Values from experiment

formula, source, zone-centre TO phonon [cm⁻¹]
CeO2 (F1u mode), measured, 275
YbTe (Fm-3m), measured, 98
"Hg0.716Cd0.284Te (F-43m, film, zincblende, CdTe-like mode, 4.2 to 120 K)", measured, 147
CuI (40 K), measured, 133
"InN (P63mc, wurtzite, E1, 300 K)", measured, 484
NaF (low temperature), measured, 262
"BeO (P63mc, wurtzite, E1)", measured, 725
NaCl, measured, 178
"AgI (P63mc, β, wurtzite, A1)", measured, 106
"GaP (F-43m, zincblende)", measured, 365
"Ga0.496In0.504P (film, InP-like mode, disorder-activated, spontaneously ordered alloy, 298 K)", measured, 330
"Cd0.9Mn0.1Te (CdTe-like mode, 298 K)", measured, 140
"ZnSe (cubic, bulk)", measured, 208
MgO (table mostly at 300 K), measured, 398
PbS, measured, 70
"CaF2 (Fm-3m, fluorite, infrared-active F1u mode)", measured, 257